Researchers measured Al (average over temperature range of specific-heat data, calorimetric) and found that its Debye temperature is 398 K.
Researchers measured RbI (from measurements near half the Debye temperature) and found that its Debye temperature is 122 K.
Researchers measured Y2.9Ce0.1Fe5O12 (Ia-3d, garnet, Mössbauer Debye temperature of octahedral 16a Fe site only, for Fe) and found that its Debye temperature is 353 K.
Researchers measured TaB2 (calorimetric) and found that its Debye temperature is 452 K.
Researchers measured W (calculated from measured single-crystal elastic constants, elastic) and found that its Debye temperature is 384 K.
When HfZn2 (Fd-3m, cubic Laves, MgCu2 type, calorimetric) is measured, the Debye temperature is 289 K.
When Ge (limit at 0 K, calorimetric) is measured, the Debye temperature is 371 K.
When I2 (from data near half the Debye temperature, calorimetric) is measured, the Debye temperature is 105 K.
When Kr (solid, low-temperature limit, from T^3 law, calorimetric) is measured, the Debye temperature is 72 K.
Researchers measured I8Sn19.3Cu1.7Zn3P19.9 (type-I clathrate, from thermal expansion fit) and found that its Debye temperature is 280 K.
Researchers measured SiO2 and found that its Debye temperature is 586 K.
Researchers measured Ar (Fm-3m, fcc, low-temperature limit, calorimetric) and found that its Debye temperature is 92 K.